Laboratory data

compound & method & unit cell \\
\hline
CuNa2(PO3)4 (monoclinic) & experiment & a = 9.4 Å, b = 13.3 Å, c = 7.72 Å \\
LiMg0.5Ti1.5O4 (spinel) & experiment & a = 8.37 Å \\
Na2.4CeSi6O15(H2O)2 (Pman setting) & experiment & a = 7.31 Å, b = 14.97 Å, c = 7.13 Å \\
Ca9.25Y0.833(PO4)7 (powder, whitlockite type, 298 K) & experiment & a = 10.43 Å, c = 37.39 Å \\
Mg(NH3)6I2 (Fm-3m, K2PtCl6 type (J1_1)) & experiment & a = 11 Å \\
PuPb3 (Pm-3m, AuCu3 type) & experiment & a = 4.81 Å \\
HoCoSn (TiNiSi type) & experiment & a = 7.15 Å, b = 4.5 Å, c = 7.46 Å \\
YbSi2 (hexagonal) & experiment & a = 3.77 Å \\
RbEuS2 (R-3m, α-NaFeO2 type) & experiment & a = 4.12 Å, c = 22.84 Å \\
Cs2PdAs2 (K2PdAs2 type) & experiment & a = 7.07 Å, b = 14.77 Å, c = 6.37 Å \\
In2O3 (film, cubic, spray-pyrolysed, 0.04 mol/l In in solution) & experiment & a = 10.1 Å \\
BaSnO3 (Pm-3m, cubic perovskite) & experiment & a = 4.11 Å \\
ErCo1.85V0.15H3.8 (Fd-3m, powder, MgCu2 type) & experiment & a = 7.67 Å \\
KNiCrF6 (powder, cubic) & experiment & a = 10.18 Å \\
CaTl (Pm-3m, CsCl type (B2)) & experiment & a = 3.86 Å \\
NaLaP2O7 & experiment & a = 8.64 Å, b = 5.32 Å, c = 12.74 Å \\